Reported measurements

composition	refractive index (experimental)
CsCr(SO4)2(H2O)12 (at 431 nm, alum, 279 to 285 K)	1.4928
CdSe (at 10000 nm, hexagonal, point group 6mm, in the basal plane)	2.4294
SiO2 (amorphous, film, thermal oxide on Si with back-side abrasive getter)	1.446
CaMn3FeSi5O15 (P-1, at 589 nm, ferrorhodonite, natural sample, slightly off ideal composition, greatest principal value)	1.745
NH4Pr(SO4)2 (at 589 nm, least principal value)	1.598
LiMnPO4 (Pnma, at 589 nm, lithiophilite, least principal value)	1.669
KCl (face-centered cubic)	1.4903
MgCrO4(H2O)7 (at 589 nm, orthorhombic, least principal value)	1.521
SiO2 (average index)	1.55
Cu(UO2)(OH)4 (P-1, at 589 nm, vandenbrandeite, middle principal value)	1.792
Cu (at 589 nm)	0.62
LiNbO3 (at 530 nm, rounded value used in worked example, in the basal plane)	2.3